Reported measurements

- Mg2GeO4 (Pnma, olivine, to spinel, 1673 K): transition pressure (measured) 19 kbar
- Co2SiO4 (Pnma, olivine, to spinel structure, 973 K): transition pressure (measured) 70 kbar
- SmS (black semiconducting, to gold metallic mixed-valent phase, first order): transition pressure (measured) 6.5 kbar
- Si (semiconductor to metallic phase): transition pressure (measured) 125 kbar